Values from experiment

## NaNO2
Measured results
piezoelectric coefficient d31: -1.1 pC/N

## LiGaO2 (orthorhombic, point group mm2)
Measured results
piezoelectric coefficient d31: -2.5 pC/N

## Pb(Ti0.46Zr0.54)O3 (ceramic, rhombohedral perovskite, poled ceramic)
Measured results
piezoelectric coefficient d31: -60 pC/N

## BaTiO3 (ceramic, magnitude, sign not given; conventionally sintered 1400 C, grain size 26 um, 5.78 g/cm3)
Measured results
piezoelectric coefficient d31: 99 pC/N

## PbZr0.52Ti0.48O3 (ceramic, sintered in air, poled at 4 MV/m)
Measured results
piezoelectric coefficient d31: -44 pC/N

## BaTiO3 (ceramic, poled ceramic, typical)
Measured results
piezoelectric coefficient d31: -60 pC/N

## CdS (hexagonal)
Measured results
piezoelectric coefficient d31: -5.2 pC/N

## PbTiO3 (tetragonal)
Measured results
piezoelectric coefficient d31: -25 pC/N

## Pb(Zr0.468Ti0.432Mn0.0333Sb0.0667)O3 (ceramic, poled, low field, undoped base composition; printed as absolute value)
Measured results
piezoelectric coefficient d31: -44 pC/N

## Pb(Mg0.23Nb0.46Ti0.31)O3 (optimised crystal cut, approximate value)
Measured results
piezoelectric coefficient d31: -1800 pC/N

## BaTiO3 (tetragonal, effective value, [111]c poled multidomain crystal, domain size over 40 um, incompletely poled, 298 K)
Measured results
piezoelectric coefficient d31: -98 pC/N

## ZnO (P63mc, zincite)
Measured results
piezoelectric coefficient d31: -5.1 pC/N

## Pb0.8Sr0.2Nb2O6 (ceramic)
Measured results
piezoelectric coefficient d31: -43 pC/N